Values from experiment

composition & method & exciton binding energy [eV] \\
\hline
NaI & experiment & 0.28 \\
ZnO (P63mc, wurtzite, A exciton) & experiment & 0.059 \\